Experimental results

- Bi6Te2O13 (pingguite, natural mineral, calculated from X-ray cell): density (lab-measured) 8.6 g/cm³
- Zr(SO4)2(H2O)4 (298 K): density (lab-measured) 2.8 g/cm³
- CuAlS2 (I-42d, chalcopyrite): density (lab-measured) 3.5 g/cm³
- UO2: density (lab-measured) 11 g/cm³
- Cu3(CO3)2(OH)2 (azurite, specific gravity of mineral): density (lab-measured) 3.8 g/cm³
- U (Im-3m, γ, bcc): density (lab-measured) 18 g/cm³
- NaBF4 (Cmcm, ferruccite, calculated from X-ray cell): density (lab-measured) 2.5 g/cm³
- Tc (P63/mmc, hcp): density (lab-measured) 11 g/cm³
- KAg(NO3)2 (monoclinic): density (lab-measured) 3.2 g/cm³
- BAsO4: density (lab-measured) 3.6 g/cm³
- Na6(CO3)(SO4)2 (burkeite, natural mineral, specific gravity): density (lab-measured) 2.6 g/cm³
- S (Cmc21, polymeric S∞ (catena)): density (lab-measured) 2 g/cm³
- BeAl2O4 (Pnma, olivine): density (lab-measured) 3.7 g/cm³
- Mn5Al2Si3O10(OH)8 (pennantite): density (lab-measured) 3.2 g/cm³
- PbCl(OH) (paralaurionite): density (lab-measured) 6.2 g/cm³
- Ag2S (high-argentite, I, cubic, X-ray density, 873 K): density (lab-measured) 6.7 g/cm³